Reported measurements

Experiment gives Ni(H2PO2)2(H2O)6 (cubic) a density of 1.82 g/cm³. Experiments find that Cu (listed as specific gravity) has a density of 8.93 g/cm³. Experiment gives CuSiO2(OH)2 (dioptase) a density of 3.31 g/cm³. Experiments find that CaF2 (cubic, Eu-doped scintillator) has a density of 3.18 g/cm³. Experiments find that Al4(PO4)3(OH)3 (C2/c, trolleite, measured specific gravity) has a density of 3.1 g/cm³. Experiments find that OsB2 has a density of 12.828 g/cm³. Experiment gives Fe (printed as specific gravity) a density of 7.87 g/cm³. Experiment gives FeCO3 (R-3c, siderite, specific gravity, pure) a density of 3.96 g/cm³. Experiment gives ZrO2 (fused material) a density of 5.8 g/cm³. Experiment gives Ga2O3 (C2/m, β) a density of 5.94 g/cm³. Experiments find that La1.6Sr0.4CaCu2O6 (I4/mmm) has a density of 6.04 g/cm³. Experiments find that Ba6Yb2Al4O15 (monoclinic, X-ray density) has a density of 5.838 g/cm³. Experiments find that Cu3(CO3)2(OH)2 (azurite, given as specific gravity) has a density of 3.77 g/cm³. Experiment gives Cu(IO3)2H2O (bellingerite) a density of 4.872 g/cm³. Experiments find that Hg (solid, 227 K) has a density of 14.24 g/cm³. Experiment gives MgI2 (P-3m1, C6) a density of 4.48 g/cm³. Experiment gives Na (solid at melting point, 371 K) a density of 0.9514 g/cm³. Experiments find that SiO2 (amorphous, fused silica, fibre, from specific gravity) has a density of 2.2 g/cm³. Experiment gives W (297 K) a density of 19.257 g/cm³. Experiment gives Co(NH3)4(PO4)(H2O)3 (P21) a density of 1.87 g/cm³. Experiment gives MnTiO3 (pyrophanite) a density of 4.604 g/cm³. Experiment gives WC (X-ray (theoretical) density) a density of 15.77 g/cm³. Experiments find that NiO (bunsenite, 298 K) has a density of 6.898 g/cm³. Experiment gives Ge (A4, 293 K) a density of 5.32 g/cm³.